In the laboratory, Ca2B2O5 shows a melting point of 1280 °C.

According to lab measurements, ZnCl2 has a melting point of 313 °C.

According to lab measurements, CaH2 (orthorhombic, decomposition starts at 600 C) has a melting point of 1000 °C.

In the laboratory, VSi2 (approximate) shows a melting point of 1660 °C.

In the laboratory, NbB2 shows a melting point of 2900 °C.

In the laboratory, TeO2 shows a melting point of 733 °C.

According to lab measurements, FeSi (cubic) has a melting point of 1410 °C.

According to lab measurements, RbF has a melting point of 794 °C.

According to lab measurements, WSi2 (tetragonal) has a melting point of 2150 °C.

In the laboratory, KBi2 shows a melting point of 553 °C.

In the laboratory, KV(SO4)2(H2O)12 (cubic alum) shows a melting point of 20 °C.

In the laboratory, Cu2GeTe3 (incongruent, ternary peritectic) shows a melting point of 500 °C.

In the laboratory, TiSi2 shows a melting point of 1499 °C.

According to lab measurements, CaAl2Si2O8 (triclinic anorthite) has a melting point of 1550 °C.

In the laboratory, NaAlSi3O8 (P-1, albite) shows a melting point of 1118 °C.

According to lab measurements, Cd has a melting point of 322 °C.

According to lab measurements, Tl2CrO4 has a melting point of 633 °C.

According to lab measurements, ErCl3 has a melting point of 768 °C.

In the laboratory, Rb2O2 shows a melting point of 600 °C.

According to lab measurements, UO2 has a melting point of 2880 °C.

In the laboratory, BiF5 shows a melting point of 151.4 °C.

In the laboratory, ZnP2 (congruent) shows a melting point of 1040 °C.

In the laboratory, ZrO2 (melts from the high-temperature cubic phase) shows a melting point of 2710 °C.

In the laboratory, ZnS (P63mc, wurtzite, at 150 atm) shows a melting point of 1850 °C.